{"formula": "Ti (polycrystal, beta, low-energy term of two-exponential fit, for Mn, 1173 to 1873 K)", "source": "lab-measured", "activation energy of diffusion [kcal/mol]": 33.7}
{"formula": "Ni (for Fe)", "source": "lab-measured", "activation energy of diffusion [kcal/mol]": 55}
{"formula": "Fe0.9165Si0.0835 (for Si)", "source": "lab-measured", "activation energy of diffusion [kcal/mol]": 51.43}
{"formula": "Nb0.46U0.54 (interdiffusion, for Nb-U, 1348 to 1573 K)", "source": "lab-measured", "activation energy of diffusion [kcal/mol]": 69.9}
{"formula": "Li (polycrystal, for Au, 319 to 426 K)", "source": "lab-measured", "activation energy of diffusion [kcal/mol]": 10.99}
{"formula": "U (polycrystal, gamma, for Ni, 1060 to 1312 K)", "source": "lab-measured", "activation energy of diffusion [kcal/mol]": 15.66}
{"formula": "Fe0.9309Si0.0691 (14C tracer, for C, 773 to 1073 K)", "source": "lab-measured", "activation energy of diffusion [kcal/mol]": 29.3}
{"formula": "Al (self-diffusion, average of experimental values, for Al)", "source": "lab-measured", "activation energy of diffusion [kcal/mol]": 32}
{"formula": "Pb (Fm-3m, fcc, for Pb, 447 to 595 K)", "source": "lab-measured", "activation energy of diffusion [kcal/mol]": 24.2}
{"formula": "Ag0.782Pd0.218 (for Ag, 988 to 1215 K)", "source": "lab-measured", "activation energy of diffusion [kcal/mol]": 43.7}
{"formula": "Li (Im-3m, bcc, for Li, 273 to 359 K)", "source": "lab-measured", "activation energy of diffusion [kcal/mol]": 13.2}
{"formula": "CuZn (β, ordered, 45.65-48.1 at.% Zn, curved Arrhenius plot, linear approximation, for Cu, 653 to 723 K)", "source": "lab-measured", "activation energy of diffusion [kcal/mol]": 37.09}
{"formula": "Ni0.473Al0.527 (Pm-3m, B2, for Co, 1323 to 1623 K)", "source": "lab-measured", "activation energy of diffusion [kcal/mol]": 56.6}
{"formula": "Si (Fd-3m, diamond cubic, for Si)", "source": "lab-measured", "activation energy of diffusion [kcal/mol]": 115.8}
{"formula": "Ag (for Ni, 903 to 1203 K)", "source": "lab-measured", "activation energy of diffusion [kcal/mol]": 51.9}
{"formula": "Fe (α, for Fe)", "source": "lab-measured", "activation energy of diffusion [kcal/mol]": 67.2}
{"formula": "Zr0.99Mn0.01 (polycrystal, for Mn, 1173 to 1473 K)", "source": "lab-measured", "activation energy of diffusion [kcal/mol]": 30.9}
{"formula": "Ni0.8732Ti0.1268 (polycrystal, for Ni, 1202 to 1501 K)", "source": "lab-measured", "activation energy of diffusion [kcal/mol]": 76.2}
{"formula": "Ti (polycrystal, β, second of two listed Arrhenius terms, for P, 1223 to 1873 K)", "source": "lab-measured", "activation energy of diffusion [kcal/mol]": 56.5}
{"formula": "U (polycrystal, gamma, for Au, 1058 to 1280 K)", "source": "lab-measured", "activation energy of diffusion [kcal/mol]": 30.4}
{"formula": "Ag0.523Zn0.477 (β, for Ag)", "source": "lab-measured", "activation energy of diffusion [kcal/mol]": 17.6}
{"formula": "TlAl11O17 (P63/mmc, beta alumina, for Tl, 473 to 673 K)", "source": "lab-measured", "activation energy of diffusion [kcal/mol]": 8.22}
{"formula": "Nb (polycrystal, for V, 1898 to 2348 K)", "source": "lab-measured", "activation energy of diffusion [kcal/mol]": 90}
{"formula": "Ni (Fm-3m, fcc, for H)", "source": "lab-measured", "activation energy of diffusion [kcal/mol]": 8.7}
{"formula": "Fe (δ, for Fe)", "source": "lab-measured", "activation energy of diffusion [kcal/mol]": 57}
{"formula": "Fe0.478Al0.522 (Pm-3m, B2, for Co, 1173 to 1423 K)", "source": "lab-measured", "activation energy of diffusion [kcal/mol]": 67}
{"formula": "Cr0.0635Ni0.9365 (polycrystal, for Cr, 1223 to 1523 K)", "source": "lab-measured", "activation energy of diffusion [kcal/mol]": 50.5}
{"formula": "Ni (polycrystal, for C, 873 to 1673 K)", "source": "lab-measured", "activation energy of diffusion [kcal/mol]": 34}
{"formula": "Zn (for Zn, in the basal plane, 573 to 673 K)", "source": "lab-measured", "activation energy of diffusion [kcal/mol]": 25.4}
{"formula": "Ag (self-diffusion, for Ag, 998 to 1223 K)", "source": "lab-measured", "activation energy of diffusion [kcal/mol]": 45.95}
{"formula": "Li (polycrystal, purity listed as 92.5%, for Zn, 333 to 448 K)", "source": "lab-measured", "activation energy of diffusion [kcal/mol]": 12.98}
{"formula": "CuZn (β, disordered, 45.65-48.1 at.% Zn, for Zn, 770 to 1090 K)", "source": "lab-measured", "activation energy of diffusion [kcal/mol]": 18.78}